Reported measurements

Measurements on SiO2 (amorphous, fused silica ceramic, 293 to 1273 K) yield a linear thermal expansion coefficient of 0.5 10⁻⁶/K.
Measurements on GaAs (1511 K) yield a linear thermal expansion coefficient of 8 10⁻⁶/K.
Measurements on BeO (ceramic, 99.5% pure) yield a linear thermal expansion coefficient of 6.9 10⁻⁶/K.
By experiment, one obtains for C (polycrystal, graphite, pyrolytic graphite, as deposited below 2500 C, along c) a linear thermal expansion coefficient of 24 10⁻⁶/K.
Measurements on SiO2 (α-quartz, first-order coefficient at reference temperature, along a) yield a linear thermal expansion coefficient of 14 10⁻⁶/K.
Measurements on ZnFe2O4 (Fd-3m, normal spinel) yield a linear thermal expansion coefficient of 7.5 10⁻⁶/K.
By experiment, one obtains for Sb (polycrystal, rhombohedral, 873 K) a linear thermal expansion coefficient of 10 10⁻⁶/K.
Measurements on W (273 to 373 K) yield a linear thermal expansion coefficient of 4.4 10⁻⁶/K.
By experiment, one obtains for NH4H2AsO4 (KH2PO4 type, along c, 223 to 323 K) a linear thermal expansion coefficient of 5.8 10⁻⁶/K.
Measurements on Mg (P63/mmc, hcp (A3), mean, 293 to 773 K) yield a linear thermal expansion coefficient of 30 10⁻⁶/K.
Measurements on Al2O3 (R-3c, sapphire) yield a linear thermal expansion coefficient of 5 10⁻⁶/K.
By experiment, one obtains for BaSmCo1.6Fe0.4O6 (double perovskite, oxygen-deficient (O6-delta), high-temperature range, may include chemical expansion, 673 to 1373 K) a linear thermal expansion coefficient of 21 10⁻⁶/K.
Measurements on SiC (6H, along c) yield a linear thermal expansion coefficient of 4.7 10⁻⁶/K.
By experiment, one obtains for RbNaCaTh(Si8O20) (tetragonal, along a, 873 K) a linear thermal expansion coefficient of 6.4 10⁻⁶/K.
By experiment, one obtains for Al2O3 (ceramic, indicative value) a linear thermal expansion coefficient of 8.5 10⁻⁶/K.
By experiment, one obtains for KBr (Fm-3m, NaCl structure, 800 K) a linear thermal expansion coefficient of 55 10⁻⁶/K.
Measurements on Pb (373 K) yield a linear thermal expansion coefficient of 29 10⁻⁶/K.
By experiment, one obtains for Zr (293 to 373 K) a linear thermal expansion coefficient of 5.8 10⁻⁶/K.
Measurements on Al2O3 (sapphire, approximate) yield a linear thermal expansion coefficient of 7.6 10⁻⁶/K.
By experiment, one obtains for MgF2 (along a) a linear thermal expansion coefficient of 9.4 10⁻⁶/K.
Measurements on LiAlSiO4 (eucryptite, in the basal plane) yield a linear thermal expansion coefficient of 7.8 10⁻⁶/K.
By experiment, one obtains for SiC (ceramic, sintered, then hot isostatically pressed, 293 to 1273 K) a linear thermal expansion coefficient of 4.9 10⁻⁶/K.
Measurements on CaO (ceramic, mean up to the upper temperature) yield a linear thermal expansion coefficient of 12 10⁻⁶/K.
Measurements on Pd (293 K) yield a linear thermal expansion coefficient of 12 10⁻⁶/K.
Measurements on Al6Si2O13 (ceramic, mullite) yield a linear thermal expansion coefficient of 3.9 10⁻⁶/K.
By experiment, one obtains for Al2O3 (corundum, approximate value, 293 K) a linear thermal expansion coefficient of 5.5 10⁻⁶/K.
Measurements on SiC (ceramic, hot-pressed) yield a linear thermal expansion coefficient of 4.5 10⁻⁶/K.
Measurements on Be (along c, 323 K) yield a linear thermal expansion coefficient of 11 10⁻⁶/K.
By experiment, one obtains for ZrC0.75 (298 to 1273 K) a linear thermal expansion coefficient of 7.4 10⁻⁶/K.
By experiment, one obtains for (ZrO2)0.931(Y2O3)0.069 (Fm-3m, polycrystal, cubic, 293 to 1773 K) a linear thermal expansion coefficient of 10 10⁻⁶/K.
Measurements on TiB2 (polycrystal, purity > 98%, 1273 K) yield a linear thermal expansion coefficient of 8.6 10⁻⁶/K.
Measurements on ZrV2O7 (373 to 1073 K) yield a linear thermal expansion coefficient of -11 10⁻⁶/K.